Experimental results

Experiments find that TlBa2Ca3Cu4O10.5 (nominal composition) has a superconducting temperature of 122 K.

Experiments find that CRe0.06W has a superconducting temperature of 5 K.

Experiment gives Mo6Te6I2 (Chevrel phase, rhombohedral) a superconducting temperature of 2.6 K.

Experiment gives NbRe (P42/mnm, D8_b (sigma, FeCr type)) a superconducting temperature of 3.8 K.

Experiments find that ErRh4B4 (P42/nmc, CeCo4B4 type, superconductivity lost below ferromagnetic ordering near 0.93 K) has a superconducting temperature of 8.7 K.

Experiment gives (Pb0.5Cu0.5)(Eu0.75Ce0.25)2(Sr0.875Eu0.125)2Cu2O9 (ceramic, 1222, oxygen content approximate, nearly single-phase) a superconducting temperature of 17 K.

Experiment gives Sn (bulk metal) a superconducting temperature of 3.73 K.

Experiment gives Tl1.7Ba2Ca2.3Cu3O10 (polycrystal) a superconducting temperature of 125 K.